## Si (maximum, for Mn)
Experimental results
solid solubility: 3e+16 per cm³

## Si (for Ni, 1373 K)
Experimental results
solid solubility: 5e+17 per cm³

## Si (maximum, for Se, 1473 K)
Experimental results
solid solubility: 7e+16 per cm³

## PbS (saturation of interstitial Ni+, for Ni)
Experimental results
solid solubility: 5e+17 per cm³

## GaP ((111)-oriented crystal, for Au, 1573 K)
Experimental results
solid solubility: 1e+16 per cm³

## SiC (maximum, isolated substitutional V, vapor-grown boule, for V)
Experimental results
solid solubility: 3e+17 per cm³

## SiC (film, (0001) face, epitaxial growth on (0001) face, for B, 2573 K)
Experimental results
solid solubility: 1.5e+20 per cm³

## SiC (maximum, for Ga)
Experimental results
solid solubility: 1.2e+19 per cm³